{"formula": "Yb2(SO4)3(H2O)8 (mean over the temperature range, 273 to 319 K)", "source": "measured", "heat capacity [cal/(mol K)]": 139.2}
{"formula": "Mn2O3(H2O) (mean Cp over the range, 290 to 325 K)", "source": "measured", "heat capacity [cal/(mol K)]": 31}
{"formula": "As2S3 (298 K)", "source": "measured", "heat capacity [cal/(mol K)]": 27.847}
{"formula": "Bi2S3 (mean over range, 284 to 372 K)", "source": "measured", "heat capacity [cal/(mol K)]": 30.4}
{"formula": "Mo (298.16 K)", "source": "measured", "heat capacity [cal/(mol K)]": 5.87}
{"formula": "Cu2Se (α, constant value given for the temperature range, 273 to 383 K)", "source": "measured", "heat capacity [cal/(mol K)]": 20.85}
{"formula": "Cu (mean over the temperature range, 288 to 373 K)", "source": "measured", "heat capacity [cal/(mol K)]": 5.9}
{"formula": "MoSi2 (298 K)", "source": "measured", "heat capacity [cal/(mol K)]": 15.299}
{"formula": "Se (hexagonal, black, 298 K)", "source": "measured", "heat capacity [cal/(mol K)]": 6.062}
{"formula": "LiF (mean over range, 273 to 293 K)", "source": "measured", "heat capacity [cal/(mol K)]": 9.67}
{"formula": "Dy (273 to 373 K)", "source": "measured", "heat capacity [cal/(mol K)]": 6.5}
{"formula": "CoCl2 (298 K)", "source": "measured", "heat capacity [cal/(mol K)]": 18.762}
{"formula": "Cs (298 K)", "source": "measured", "heat capacity [cal/(mol K)]": 7.705}
{"formula": "BaCl2", "source": "measured", "heat capacity [cal/(mol K)]": 18.8}
{"formula": "MgAl2O4 (288 to 319 K)", "source": "measured", "heat capacity [cal/(mol K)]": 28}
{"formula": "La2S3 (approximate value, 293 K)", "source": "measured", "heat capacity [cal/(mol K)]": 28.5}
{"formula": "PbCl2 (298 K)", "source": "measured", "heat capacity [cal/(mol K)]": 18.5}
{"formula": "Ag (fcc)", "source": "measured", "heat capacity [cal/(mol K)]": 6.095}
{"formula": "Ca3Ti2O7 (298 K)", "source": "measured", "heat capacity [cal/(mol K)]": 57.2}
{"formula": "K2Ni(SO4)2(H2O)6 (289 to 319 K)", "source": "measured", "heat capacity [cal/(mol K)]": 107}
{"formula": "PdTe (298 K)", "source": "measured", "heat capacity [cal/(mol K)]": 12.261}
{"formula": "Y2O3 (mean over the temperature range, 273 to 373 K)", "source": "measured", "heat capacity [cal/(mol K)]": 23.2}
{"formula": "K2Mg(SO4)2(H2O)6 (mean over the temperature range, 292 to 323 K)", "source": "measured", "heat capacity [cal/(mol K)]": 106}
{"formula": "Co(NH3)5Cl3 (298 K)", "source": "measured", "heat capacity [cal/(mol K)]": 57.2}
{"formula": "Sc(NH4)3F6 (mean over the temperature range, 273 to 289 K)", "source": "measured", "heat capacity [cal/(mol K)]": 90}
{"formula": "MgAl2O4 (Fd-3m, spinel, 300 K)", "source": "measured", "heat capacity [cal/(mol K)]": 27.71}
{"formula": "K2Ni(SO4)2(H2O)6 (mean over the temperature range, 298 to 319 K)", "source": "measured", "heat capacity [cal/(mol K)]": 107}
{"formula": "Al2Si2O5(OH)4 (kaolinite, 298 K)", "source": "measured", "heat capacity [cal/(mol K)]": 58.618}
{"formula": "Sm (298 K)", "source": "measured", "heat capacity [cal/(mol K)]": 6.76}
{"formula": "UN1.59 (body-centred cubic, 298 K)", "source": "measured", "heat capacity [cal/(mol K)]": 12.95}
{"formula": "Sc (α, 298 K)", "source": "measured", "heat capacity [cal/(mol K)]": 6.111}
{"formula": "KOH (298.15 K)", "source": "measured", "heat capacity [cal/(mol K)]": 15.51}